[measured] AuCd (198Au tracer, for Au, 576 to 877 K): activation energy of diffusion = 27.9 kcal/mol